Values from experiment

formula, source, bond length [Å]
"TiS2 (CdI2 type, for Ti-S)", measured, 2.4
"PrPd3S4 (Pm-3n, powder, NaPt3O4 type, for Pr-S)", measured, 2.9
"CaMg(CO3)2 (dolomite, for C-O)", measured, 1.3
"Nd2S3 (I-43d, Th3P4 type, for Nd-S)", measured, 2.9
"Br2 (solid, intramolecular bond in the solid, for Br-Br, 250 K)", measured, 2.3
"CoAs3 (Im-3, skutterudite, for Co-As, 298 K)", measured, 2.3
"Y2O3 (Y on C2 site, 2 of 6 bonds, for Y-O)", measured, 2.2
"Pa (bc tetragonal, for Pa-Pa)", measured, 3.2
"Ni24.75Co24.75Fe24.75Cr24.75Pd1 (Fm-3m, fcc, average over all atomic pairs, from average lattice)", measured, 2.5
"Co (hcp, for Co-Co)", measured, 2.5
"ZnLa (Pm-3m, CsCl type, for Zn-La)", measured, 3.2
"KF (Fm-3m, rock-salt, for K-F)", measured, 2.7
"CdO (Fm-3m, rock salt, for Cd-O, 298 K)", measured, 2.4
"SrFe2As2 (I4/mmm, ThCr2Si2 type, for Fe-As, 250 K)", measured, 2.4
"NaBH4 (Fm-3m, cubic, for Na-B, 200 K)", measured, 3.1
"KZnF3 (12-coordinated K site, for K-F)", measured, 2.9
"KCl0.8Br0.2 (for K-Br, 80 K)", measured, 3.2
"GaSe (δ (4H), for Ga-Ga)", measured, 2.5
"KSrBP2O8 (I-42d, longer P-O bond, O(2) bridging to B, for P-O, 298 K)", measured, 1.6
"Y (P63/mmc, α, hcp, Mg type, for Y-Y)", measured, 3.6
"CuGaSe2 (I-42d, chalcopyrite, for Ga-Se)", measured, 2.4
"V4O7 (paired V-V distance, for V-V)", measured, 2.7
"PH4I (hydrogen bond H...I contact, not the covalent P-H bond, for H-I)", measured, 2.9
"CoS2 (Pa-3, pyrite, for Co-S)", measured, 2.3
"DyNi2Si2 (I4/mmm, ThCr2Si2 type, for Ni-Si)", measured, 2.3
"Si (amorphous, first peak of radial distribution function, for Si-Si)", measured, 2.4
"Cs2B18O28 (P2221, β, mean, internal bonds of boroxol ring 2, for B-O, 298 K)", measured, 1.4
"NaLi2BO3 (P21/c, shortest of three B-O distances, for B-O)", measured, 1.4
"RbI (Fm-3m, NaCl structure, half the experimental lattice constant, for Rb-I)", measured, 3.7
"PtBi2 (Pa-3, h1, pyrite type, for Bi-Bi, 298 K)", measured, 3
"MgPt(CN)4Cl0.28(H2O)7 (Pt-Pt spacing along chain, for Pt-Pt)", measured, 3
"Pd4Se (P-421c, shorter of two Pd-Se distances, for Pd-Se)", measured, 2.5